Reported measurements

composition	density (experimental) [g/cm³]
Tl2SnSe3 (orthorhombic, calculated from lattice parameters)	7.2
KIO4 (tetragonal, 298 K)	3.62
Fe8.91Ni0.25S10 (C2, pyrrhotite-5C, X-ray density, 100 K)	4.755
Cs (from specific gravity, 293 K)	1.9
HgS (red)	8.1
ZnI2 (298 K)	4.736
Ag2S (high-argentite, I, cubic, X-ray density, 873 K)	6.68
B4C	2.49
KAlSiO4 (hexagonal)	2.6
KAl3(SO4)2(OH)6 (R-3m, alunite)	2.807
Al2O3 (polycrystal, α, multi-filament fibre, 15-25 um diameter, typical value)	3.95
CaO (900 K)	3.275
Ca(MnO4)2(H2O)5 (298 K)	2.4
CrPO4(H2O)4	2.1
CsIn(SO4)2(H2O)12 (alum)	2.241
NH4H2PO4	1.795